Laboratory data

Task: give the experimental result for Nb0.109Rh0.891 (α Rh solid solution).
Answer: unit cell a = 3.835 Å

Task: give the experimental result for ZrBr4 (Pa-3, cubic).
Answer: unit cell a = 10.95 Å

Task: give the experimental result for (NH4)H2PO4 (I-42d, KH2PO4 type).
Answer: unit cell a = 7.48 Å, c = 7.56 Å

Task: give the experimental result for Na2ThF6 (Fm-3m, α, CaF2 type (C1)).
Answer: unit cell a = 5.68 Å

Q: What unit cell has been measured for NaIO4 (I41/a, powder, scheelite, 393 K)?
A: a = 5.361 Å, c = 12.027 Å.

Task: give the experimental result for KAuS (orthorhombic).
Answer: unit cell a = 6.304 Å, b = 7.85 Å

Q: What unit cell has been measured for Pb21Sb23S55Cl (dadsonite)?
A: a = 19.041 Å, b = 8.226 Å, c = 17.327 Å.

Task: give the experimental result for HBO2 (P-43n, cubic γ, 183 K).
Answer: unit cell a = 8.881 Å

Q: What unit cell has been measured for AmSb (Fm-3m, rocksalt, annealed at 1000 °C)?
A: a = 6.238 Å.

Task: give the experimental result for UIrAl (P-62m, Fe2P type, along c).
Answer: unit cell c = 4.03 Å

Q: What unit cell has been measured for TiP (P63/mmc, TiP type)?
A: a = 3.487 Å, c = 11.65 Å.

Task: give the experimental result for Nb0.053Rh0.947 (α Rh solid solution).
Answer: unit cell a = 3.818 Å

Q: What unit cell has been measured for Ca10(VO4)6F2 (apatite, monoclinic, unique axis c)?
A: a = 9.737 Å, b = 9.736 Å, c = 7.006 Å.

Task: give the experimental result for PbAl4O7.
Answer: unit cell a = 13.24 Å

Task: give the experimental result for Hg3SiS2F6 (β, hexagonal).
Answer: unit cell a = 6.957 Å, c = 4.584 Å

Task: give the experimental result for Tb2O3 (hexagonal).
Answer: unit cell a = 3.83 Å, c = 6.12 Å